Experimental results

In the laboratory, CsI (for Cs, 570 to 770 K) shows a diffusion prefactor D0 of 80 cm²/s.
In the laboratory, NaF (for F, 903 to 1213 K) shows a diffusion prefactor D0 of 40000 cm²/s.
According to lab measurements, Si (intrinsic Si, singly positive vacancy component, for Ga) has a diffusion prefactor D0 of 28.5 cm²/s.
According to lab measurements, Fe (γ, for Fe) has a diffusion prefactor D0 of 0.5 cm²/s.
In the laboratory, Pd (Fm-3m, fcc, self-diffusion, for Pd) shows a diffusion prefactor D0 of 0.205 cm²/s.
In the laboratory, Ti (polycrystal, β, for V, 1173 to 1818 K) shows a diffusion prefactor D0 of 0.00031 cm²/s.
According to lab measurements, Nb0.357Ti0.643 (polycrystal, for Nb, 1223 to 1784 K) has a diffusion prefactor D0 of 0.298 cm²/s.
According to lab measurements, Fe (α, bcc, for Fe) has a diffusion prefactor D0 of 1.9 cm²/s.
According to lab measurements, Ag (dilute impurity diffusion, for Zn) has a diffusion prefactor D0 of 0.54 cm²/s.
According to lab measurements, PbSe (1e+19 carriers per cm³, p-type, for Pb, 673 to 1073 K) has a diffusion prefactor D0 of 4.4e-07 cm²/s.
According to lab measurements, Ta (for O, 423 to 623 K) has a diffusion prefactor D0 of 0.019 cm²/s.
According to lab measurements, Fe (Im-3m, bcc, lattice diffusion, trap-free, for H, 233 to 353 K) has a diffusion prefactor D0 of 0.000723 cm²/s.